Measured properties

Researchers measured Xe (film, (110) face, solid, few-monolayer Xe film on clean Ag(110), with Ag) and found that its Schottky barrier for electrons is 3.7 eV.

Researchers measured ZnO (n-type ZnO on Si, ideality factor 2.15, interface states present, with Au, 298 K) and found that its Schottky barrier for electrons is 0.61 eV.

When SiO2 (amorphous, film, metal Fermi level to SiO2 conduction band edge, with Ni) is measured, the Schottky barrier for electrons is 3.65 eV.

When ZnO (2e+17 carriers per cm³, n-type, H2O2-treated surface, with Pt) is measured, the Schottky barrier for electrons is 0.9 eV.

When In0.1Ga0.9N (film, 6e+17 carriers per cm³, n-type, Ir/Au bilayer contact, as-deposited, with Ir) is measured, the Schottky barrier for electrons is 0.7 eV.

Researchers measured Si (with TiSi2) and found that its Schottky barrier for electrons is 0.6 eV.

Researchers measured Si (reacted at 550 C, with NiSi) and found that its Schottky barrier for electrons is 0.68 eV.

Researchers measured GaAs (FATFET gate, oxygen-containing evaporated TiN film under Au, ideality factor 1.12, with TiN, 298 K) and found that its Schottky barrier for electrons is 0.61 eV.